Values from experiment

According to lab measurements, W (film, film 2e-5 cm thick, condensed at low temperature) has a superconducting temperature of 4.1 K.